{"formula": "Na2CO3(H2O)10 (C2/c, natron)", "source": "measured", "density [g/cm³]": 1.44}
{"formula": "CuS (covellite)", "source": "measured", "density [g/cm³]": 4.8}
{"formula": "TbH3 (hexagonal)", "source": "measured", "density [g/cm³]": 6.81}
{"formula": "Bi3TaO7", "source": "measured", "density [g/cm³]": 9.327}